Measured properties

composition	density (measured) [kg/m³]
W (drawn)	19300
Cu2O (Pn-3m, cuprite)	6106
NbN (cubic)	8310
Fe0.717Al0.283 (16 wt% Al, 298 K)	6500
Al (99.5% pure, 293 K)	2707
Zn2VO4 (Fd-3m)	5200
Ca12Al14O33 (I-43d)	2680
Al2O3 (R-3c, corundum)	3986
Eu (Im-3m, bcc, 293 K)	5243
Nb (1400 K)	8340
Au0.7438Cu0.2562 (293 K)	17160
MoS2	5000
(Fe0.36Mg0.61Ca0.02)3Al2Si3O12 (garnet)	3730
TiB2 (ceramic)	4509
Mg (P63/mmc, hcp, 293 K)	1738
Co (1000 K)	8561